compound	density (lab-measured) [g/cm³]
NaLi1.5Al7.5(BO3)3Si6O18(OH)4 (R3m, elbaite)	2.9
NaAlSi3O8 (albite, initial density before shock)	2.61
CaCO3 (R-3c, calcite, specific gravity, commercial pigment or extender grade)	2.7
ZrSiO4	4.56
Yb (fcc, 293 K)	6.966
MoBr3 (hexagonal, 298 K)	4.89
Pb5(AsO4)3Cl (mimetite)	7.2
Na8Al6Si6O24Cl2 (sodalite, natural mineral, typical average)	2.29
Gd2SiO5 (Ce-activated)	6.7
Mo (drawn metal fibre)	10.2
TlBr (293 K)	7.57
SrTiO3 (powder, powder annealed at 1300 C)	5.1147
Bi2Mo3O12 (α, observed density, 298 K)	6.14
Hg(OH)2(HgSO4)2(H2O) (monoclinic)	6.18
Fe (given as specific gravity)	7.8
Ca2Hf7O16 (R-3, powder)	8.346
Al6Si2O13	3.19
Ni5.46GeSe2 (tetragonal, calculated from X-ray cell, 298 K)	7.73
ZnSe (CVD)	5.265
Fe2SiO4 (fayalite, at STP)	4.393
Ag2MnSnS4 (orthorhombic, from X-ray cell)	4.55
LiBr (cubic, 298 K)	3.464
NpB2 (hexagonal, theoretical density from lattice)	12.47
Tl0.97K0.03Al(SO4)2(H2O)12 (alum)	2.292